Reported measurements

compound, source, melting point [K]
"HfBe13 (Fm-3c, D2_3)", measured, 1890
ZnIn2Se4, measured, 1250